compound	electron–phonon coupling constant (lab-measured)
La (α, McMillan)	0.82
Ga	0.4
In (empirical, from tunnelling, Tc and specific heat)	0.81
Pb0.4Tl0.6 (tunnelling)	1.1
ZrV2 (Laves phase)	0.88
Nb3Sn (A-15, McMillan)	1.4
NbC	0.72
Ba0.67K0.33BiO3 (perovskite, Eliashberg analysis of photoemission spectra)	1.2